Experimental results

compound	static permittivity (lab-measured)
GaN (F-43m, zincblende)	9.5